| formula | unit cell, lab-measured |
|---|---|
| Eu2GeS4 (β, monoclinic, 380 K) | a = 6.643 Å |
| LuIrSn (P-62m, Fe2P type) | a = 7.45 Å, c = 3.75 Å |
| Ti0.75Ta0.25 (Im-3m, β (bcc)) | a = 3.281 Å |
| NaCr(SO4)2 (powder, orthorhombic) | a = 5.42 Å, b = 12.42 Å, c = 8.56 Å |